Values from experiment

Measurements on Bi2Te3 (film, single-crystal film, Te vacancies dominant at surface, surface electron-doped by adsorption, along Γ-K) yield an electron mass of 0.65 m_e. By experiment, one obtains for CdS (in the basal plane) an electron mass of 0.21 m_e. Measurements on Mg2Si0.6Sn0.4 (1.8e+20 carriers per cm³, density-of-states, from Sommerfeld coefficient, Sb-doped (y = 0.01)) yield an electron mass of 1.07 m_e. By experiment, one obtains for Si (density-of-states, including all equivalent valleys, 300 K) an electron mass of 1.08 m_e. Measurements on HgTe0.1Se0.9 (F-43m, polycrystal, 4.9e+17 carriers per cm³, zincblende, 77 K) yield an electron mass of 0.022 m_e. By experiment, one obtains for Ge (transverse, 120 K) an electron mass of 0.0823 m_e. By experiment, one obtains for InP (F-43m, zincblende) an electron mass of 0.072 m_e. By experiment, one obtains for Bi2Te3 (film, single-crystal film, Te_Bi antisites dominant at surface, surface electron-doped by adsorption, along Γ-K) an electron mass of 0.63 m_e. By experiment, one obtains for InSb (at conduction band edge) an electron mass of 0.016 m_e. Measurements on PbSe (longitudinal, 0 K) yield an electron mass of 0.07 m_e. Measurements on InSb (cubic, 4.2 K) yield an electron mass of 0.014 m_e. By experiment, one obtains for AlAs (X-valley conduction band minimum, transverse) an electron mass of 0.25 m_e. Measurements on ZnO yield an electron mass of 0.28 m_e. By experiment, one obtains for InP (average over x, y, z directions, 300 K) an electron mass of 0.077 m_e. Measurements on InAs (conduction band edge) yield an electron mass of 0.026 m_e. Measurements on Ge (longitudinal) yield an electron mass of 1.467 m_e.